Laboratory data

[experimental] CaS (at X, 2 K): smallest direct gap = 5.34 eV
[experimental] WO3 (direct optical gap, photoelectrochemical): smallest direct gap = 3.5 eV